Values from experiment

[experimental] Ga2Se3 (F-43m, α, defect zincblende): unit cell = a = 5.43 Å